Laboratory data

compound, source, isomer shift [mm/s]
"Cs2SnCl6 (relative to SnO2, for Sn)", experimental, 0.45
"Fe20Sb16O48S4 (apuanite, Fe3+, relative to metallic iron at 298 K, for Fe, 298 K)", experimental, 0.32